Measured properties

## (NH4)4CdCl6 (R-3m, at 589 nm, in the basal plane)
Measured results
refractive index: 1.6

## Fe(TaO3)2 (at 589 nm, tapiolite)
Measured results
refractive index: 2.3

## LiNbO3 (at 576 nm, trigonal, in the basal plane)
Measured results
refractive index: 2.3

## PbTiO3 (n_infinity, electronic long-wavelength limit, along c)
Measured results
refractive index: 2.5

## MgTiO3 (at 589 nm, geikielite, in the basal plane)
Measured results
refractive index: 2.3

## (NH4)2Ca(HPO4)2(H2O)1 (at 589 nm, greatest principal value)
Measured results
refractive index: 1.6

## CuAlOAsO4 (at 589 nm, least principal value)
Measured results
refractive index: 1.7

## SrSO4 (at 589 nm, greatest principal value, 298 K)
Measured results
refractive index: 1.6

## RbH2PO4 (at 347.2 nm, in the basal plane, 298 K)
Measured results
refractive index: 1.5

## Na10Ca3(SO4)8(H2O)6 (at 589 nm, hydroglauberite, greatest principal value)
Measured results
refractive index: 1.5

## Ti (at 600 nm)
Measured results
refractive index: 1.8

## Nb2O5 (film, conventionally deposited film of lower packing density)
Measured results
refractive index: 2

## HK3Ca(PO4)2 (at 589 nm, greatest principal value)
Measured results
refractive index: 1.6

## KNO3 (rhombic, middle principal value)
Measured results
refractive index: 1.5

## ZnTe (extrapolated to infinite wavelength)
Measured results
refractive index: 2.7

## Ca5(PO4)3F (P63/m, at 589 nm, apatite, Nd-doped, along c)
Measured results
refractive index: 1.6